| compound | reflectance [%], measured |
|---|---|
| AgBiS2 (at 580 nm, matildite, R2, higher reflectance in polished section) | 47.3 |
| Au (at 488 nm) | 44 |
| Ag (film, at 600 nm) | 98.4 |
| HgS (F-43m, at 700 nm, metacinnabar, natural mineral, polished section) | 25.2 |
| Pb2Bi2S5 (cosalite, visible) | 43 |
| Zr (P63/mmc, at 650 nm, hcp, 298 K) | 50 |
| ZnS (F-43m, at 150 nm, cubic) | 29 |
| Pd1.99As0.81Bi0.2 (at 470 nm, R1 polarisation, natural mineral) | 53.6 |
| Al (film, at 220 nm, freshly evaporated mirror coating, normal incidence) | 91.5 |
| Pt (at 413 nm, 300 K) | 61 |
| PbS (Fm-3m, at 470 nm, galena, polished mineral surface, in air) | 47 |
| Co (at 395 nm) | 58 |
| Cr (at 650 nm) | 59 |
| SiC ((0001) face, at 700 nm, in the basal plane) | 19.8 |
| TiO2 (P42/mnm, at 540 nm, rutile, minimum) | 21 |
| ZnS (P63mc, wurtzite) | 19 |
| Ni (at 406 nm) | 53 |
| Rh (at 488 nm) | 75 |
| Hg3(CO3)(OH)(H2O)2 (Pbca, at 400 nm, peterbaylissite, R2, higher-reflectance polarisation) | 13.2 |
| AgCN (at 23000 nm, residual-ray band) | 8.3 |
| Fe2O3 (at 540 nm, hematite, minimum) | 27 |
| Ag (at 700 nm, polished native silver, in air) | 91.5 |
| CoS2 (at 650 nm, cattierite) | 35.1 |
| RhAs (Pnma, at 640 nm, cherepanovite, R1, lower of two polarisation values) | 45.2 |
| Sb2S3 (at 546 nm, stibnite, along b) | 31.1 |
| Au (film, at 900 nm) | 98.4 |
| PbSnS2 (Pnma, at 700 nm, teallite, R1, polished section) | 39.6 |
| FeSbS (P21/c, at 400 nm, gudmundite, R2, higher of two polarisations, natural mineral) | 52.6 |
| SiC ((0001) face, at 480 nm, 298 K) | 21.4 |
| PbCuAsS3 (at 481 nm, seligmannite, natural mineral, As partly replaced by Sb, least principal value) | 32.1 |
| CaMg(CO3)2 (at 22000 nm, dolomite, along c) | 14.6 |
| C (at 640 nm, graphite, R2, maximum for polarised light) | 22.8 |